{"formula": "Mn(IO3)2 (hexagonal)", "source": "experimental", "unit cell": "a = 11.178 Å, c = 5.035 Å"}
{"formula": "Co7Mo6 (μ hR13)", "source": "experimental", "unit cell": "a = 4.77 Å"}
{"formula": "Bi4Ti3O12 (pseudo-orthorhombic, pseudo-orthorhombic cell)", "source": "experimental", "unit cell": "a = 5.411 Å, b = 5.448 Å, c = 32.83 Å"}
{"formula": "Zn5In2S8 (hexagonal)", "source": "experimental", "unit cell": "c = 24.8 Å"}
{"formula": "BaMg(CO3)2 (norsethite, rhombohedral)", "source": "experimental", "unit cell": "a = 5.02 Å, c = 16.75 Å"}
{"formula": "Cr2Te3 (P-31c, trigonal Cr2S3 type, second of three samples)", "source": "experimental", "unit cell": "a = 6.791 Å, c = 12.069 Å"}
{"formula": "Ni53Mn23.5Ga23.5 (polycrystal, 7M martensite, orthorhombic, as-spun ribbon, not annealed, 298 K)", "source": "experimental", "unit cell": "a = 6.093 Å, b = 5.78 Å, c = 5.538 Å"}
{"formula": "CaAl2Si4O12(H2O)6 (levynite, hexagonal axes)", "source": "experimental", "unit cell": "a = 13.32 Å"}
{"formula": "Li2Te (Fm-3m, anti-fluorite, 298 K)", "source": "experimental", "unit cell": "a = 6.52 Å"}
{"formula": "FeAsS (arsenopyrite)", "source": "experimental", "unit cell": "a = 9.451 Å, b = 5.649 Å, c = 6.546 Å"}
{"formula": "Na3Al(SO4)3 (R-3)", "source": "experimental", "unit cell": "a = 13.376 Å, c = 8.933 Å"}
{"formula": "CsPbI3 (orthorhombic Pnma, at 0.1 GPa)", "source": "experimental", "unit cell": "a = 10.458 Å, b = 4.815 Å, c = 17.776 Å"}
{"formula": "Bi2S3", "source": "experimental", "unit cell": "a = 11.15 Å, b = 11.3 Å, c = 3.981 Å"}
{"formula": "Fe2O3 (γ, cF56)", "source": "experimental", "unit cell": "a = 8.34 Å"}
{"formula": "PuF3 (P-3c1, powder, LaF3 type, along c)", "source": "experimental", "unit cell": "c = 7.24 Å"}
{"formula": "ZnSe (F-43m, zincblende, table headed low temperature)", "source": "experimental", "unit cell": "a = 5.661 Å"}
{"formula": "CsF (fcc, 298 K)", "source": "experimental", "unit cell": "a = 6.014 Å"}
{"formula": "Ni3S2 (R32, rhombohedral)", "source": "experimental", "unit cell": "a = 5.746 Å, c = 7.134 Å"}
{"formula": "Cu(OH)Cl (β)", "source": "experimental", "unit cell": "a = 11.72 Å, b = 6.45 Å, c = 11.75 Å"}
{"formula": "Ba0.5Sr0.5MnO3 (P63/mmc, 4H)", "source": "experimental", "unit cell": "a = 5.528 Å, c = 9.147 Å"}
{"formula": "NiZn (Pm-3m, β, CsCl (B2) type, high-temperature phase, near-equiatomic, not retained by quenching)", "source": "experimental", "unit cell": "a = 2.914 Å"}
{"formula": "Mg2SiO4 (wadsleyite)", "source": "experimental", "unit cell": "a = 5.7 Å, b = 11.44 Å, c = 8.26 Å"}
{"formula": "Li2NiPO4F (orthorhombic)", "source": "experimental", "unit cell": "b = 6.289 Å"}
{"formula": "BrF3", "source": "experimental", "unit cell": "a = 5.34 Å, b = 7.35 Å, c = 6.61 Å"}
{"formula": "V (Im-3m, bcc, 298 K)", "source": "experimental", "unit cell": "a = 3.039 Å"}
{"formula": "WP2 (α, NbAs2 type)", "source": "experimental", "unit cell": "a = 8.502 Å, b = 3.17 Å, c = 7.466 Å"}
{"formula": "ScClH0.70 (R-3m, ZrBr type)", "source": "experimental", "unit cell": "a = 3.477 Å, c = 26.622 Å"}
{"formula": "Pr0.5Pt4Ge12 (polycrystal, nominal composition, impurity phases present)", "source": "experimental", "unit cell": "a = 8.615 Å"}
{"formula": "Fe0.25Mn0.25Cd0.25In0.17PSe3 (R-3, nominal composition)", "source": "experimental", "unit cell": "a = 6.38 Å, c = 20 Å"}
{"formula": "BaAl2(PO4)2(OH)2 (jagowerite)", "source": "experimental", "unit cell": "a = 6.049 Å, b = 6.964 Å, c = 4.971 Å"}
{"formula": "Li18Si3N10 (tetragonal)", "source": "experimental", "unit cell": "a = 14.168 Å, c = 14.353 Å"}
{"formula": "K2SeBr6 (Fm-3m, K2PtCl6 type (J1_1))", "source": "experimental", "unit cell": "a = 10.38 Å"}